Fe2SiO4 (olivine, 298 K) by measurement -> unit cell a = 4.817 Å, b = 10.477 Å, c = 6.105 Å
CdI2 (P-3m1, CdI2 type) by measurement -> unit cell a = 4.2 Å, c = 6.84 Å
YBa2Cu3O6.64 (orthorhombic I) by measurement -> unit cell a = 3.827 Å, b = 3.89 Å, c = 11.7 Å
FeTi2O5 (pseudobrookite) by measurement -> unit cell a = 9.798 Å, b = 10.041 Å, c = 3.741 Å
MoC (simple hexagonal) by measurement -> unit cell a = 2.893 Å
Fe2(MoO4)3 (monoclinic, space group setting P21/a) by measurement -> unit cell a = 15.707 Å, b = 9.231 Å, c = 18.204 Å
ThCu2Ge2 (I4/mmm, ThCr2Si2 type) by measurement -> unit cell a = 4.152 Å, c = 10.14 Å
UOSe (P4/nmm, PbFCl type) by measurement -> unit cell c = 6.996 Å
PbO (yellow, orthorhombic) by measurement -> unit cell a = 5.48 Å, b = 4.74 Å, c = 5.88 Å
Ca3Ga2Ge3O12 (Ia-3d, garnet) by measurement -> unit cell a = 12.251 Å
Ag6.4Hg0.8SiSe6 (β, cubic) by measurement -> unit cell a = 10.881 Å
RhSn (P213, FeSi type (B20)) by measurement -> unit cell a = 5.133 Å
Cd6Yb (1/1 cubic approximant) by measurement -> unit cell a = 15.64 Å
K6Sn4(SO4)6Br2 (P63, apatite) by measurement -> unit cell a = 10.256 Å
NH4MnF3 (end member) by measurement -> unit cell a = 4.242 Å
AlF3 by measurement -> unit cell a = 4.93 Å
Mn0.81Fe0.07Mg0.06Ca0.05SiO3 (rhodonite, triclinic C-1 cell, Z = 20, natural crystal) by measurement -> unit cell a = 9.758 Å, b = 10.499 Å, c = 12.205 Å
Fe9S11 (smythite) by measurement -> unit cell a = 3.465 Å, c = 34.34 Å
CrAs (MnP type) by measurement -> unit cell a = 3.486 Å, b = 6.222 Å
Cu0.21Zn0.79 (P63/mmc, ε, hcp) by measurement -> unit cell a = 2.735 Å, c = 4.286 Å
Cu2ZnGeS4 (tetragonal) by measurement -> unit cell a = 5.341 Å
Gd2Zr2O7 (cubic) by measurement -> unit cell a = 5.264 Å
Ca4Mg(UO2)2(CO3)6F2(H2O)17 (albrechtschraufite, triclinic cell) by measurement -> unit cell a = 13.569 Å
K4Re2OCl10(H2O) (tetragonal) by measurement -> unit cell a = 7.07 Å, c = 17.719 Å